Measured properties

Researchers measured K2MnF5(H2O) (P21/m, at 486 nm, greatest principal value) and found that its refractive index is 1.4. Researchers measured MgAl2O4 (Fd-3m, at 589 nm, spinel, natural gem) and found that its refractive index is 1.7.